Laboratory data

formula, source, unit cell
"Mg (hexagonal, 298 K)", measured, "a = 3.209 Å, c = 5.21 Å"
NaCl, measured, a = 5.627 Å
"Mn0.765Ga0.235 (fcc, quenched from 850 °C, 298 K)", measured, a = 3.74 Å
"Li6NpO6 (R-3, hexagonal)", measured, "a = 5.217 Å, c = 14.7 Å"